In the laboratory, Pr (hexagonal) shows a unit cell of a = 3.664 Å, c = 11.867 Å.
According to lab measurements, H4Ge4S10 (triclinic, 173 K) has a unit cell of a = 8.621 Å, b = 9.899 Å, c = 10.009 Å.